Values from experiment

Researchers measured Al2O3 (whisker, 1-10 um diameter) and found that its Young's modulus is 490 GPa.

Researchers measured ZnS and found that its Young's modulus is 85.5 GPa.

When W (bcc) is measured, the Young's modulus is 415 GPa.

When Cd (polycrystal) is measured, the Young's modulus is 50.01 GPa.

Researchers measured SiO2 (amorphous, fused silica, 673 K) and found that its Young's modulus is 76 GPa.

Researchers measured Fe84B16 (amorphous) and found that its Young's modulus is 131 GPa.

Researchers measured CoSb3 (Im-3, skutterudite, 99% dense, 298 K) and found that its Young's modulus is 136 GPa.

When SiC (ceramic, density 3.1 g/cm3) is measured, the Young's modulus is 426 GPa.

When Si3N4 (film, CVD) is measured, the Young's modulus is 146 GPa.

When Be (P63/mmc, hcp) is measured, the Young's modulus is 298 GPa.

Researchers measured WC (298 K) and found that its Young's modulus is 703 GPa.

When NbC (cubic, 2473 K) is measured, the Young's modulus is 310 GPa.

Researchers measured Ge and found that its Young's modulus is 129 GPa.

When SiC (whisker, along its axis) is measured, the Young's modulus is 700 GPa.

When Mg70Ca10Al20 (amorphous, melt-spun ribbon) is measured, the Young's modulus is 35 GPa.

When W (873 K) is measured, the Young's modulus is 370 GPa.

Researchers measured Al (fcc, commercial purity) and found that its Young's modulus is 70 GPa.

When BeO (ceramic, typical value, 1473 K) is measured, the Young's modulus is 331 GPa.

Researchers measured Ag and found that its Young's modulus is 80.5 GPa.

When Au (Fm-3m, fcc) is measured, the Young's modulus is 85 GPa.

Researchers measured GaN (P63mc, wurtzite) and found that its Young's modulus is 343 GPa.

When SiC (ceramic, hot-pressed, average of commercial grades) is measured, the Young's modulus is 449 GPa.

Researchers measured SiC (ceramic, 298 K) and found that its Young's modulus is 469.2 GPa.

Researchers measured Al (film, sputtered) and found that its Young's modulus is 82 GPa.

Researchers measured Cu (film, electroplated film on TaN/oxide, not aged, annealed 250 C, after chemical-mechanical polishing) and found that its Young's modulus is 148.57 GPa.

When Al (fcc, low-temperature limit) is measured, the Young's modulus is 78.24 GPa.

When Al2O3 (fibre, along its axis) is measured, the Young's modulus is 380 GPa.

Researchers measured Si3N4 (whisker, along its axis) and found that its Young's modulus is 390 GPa.

Researchers measured Fe ((111) face, in-plane modulus of (111) plane, from elastic compliances) and found that its Young's modulus is 214 GPa.

Researchers measured Al2O3 (R-3c, sapphire, whisker, in tension along its length, 298 K) and found that its Young's modulus is 483 GPa.

When Sn (commercially pure, 298 K) is measured, the Young's modulus is 44.3 GPa.

Researchers measured Al2O3 (ceramic, pore-free) and found that its Young's modulus is 402.8 GPa.